Reported measurements

Measurements on W2C (α, 298 K) yield a resistivity of 80 μΩ cm. By experiment, one obtains for Tb (hcp, 298 K) a resistivity of 110 μΩ cm. By experiment, one obtains for La (273 K) a resistivity of 58.8 μΩ cm. By experiment, one obtains for TaN (293 K) a resistivity of 128 μΩ cm. By experiment, one obtains for Sb (current 83 deg from trigonal axis, approximate absolute value, in the basal plane, 348 K) a resistivity of 53.37 μΩ cm. Measurements on Cu (dc conductivity) yield a resistivity of 1.79 μΩ cm. Measurements on Pb (electrical conductivity, 373 K) yield a resistivity of 27.2 μΩ cm. Measurements on HfN yield a resistivity of 26 μΩ cm. Measurements on Au0.265Pd0.735 (polycrystal, 293 K) yield a resistivity of 25.23 μΩ cm. Measurements on Al0.989Mg0.011 (polycrystal, 300 K) yield a resistivity of 3.26 μΩ cm. Measurements on Sm (rhombohedral, 293 K) yield a resistivity of 91.4 μΩ cm. By experiment, one obtains for Cu0.418Pd0.582 (30 wt% Cu, 400 K) a resistivity of 47.47 μΩ cm.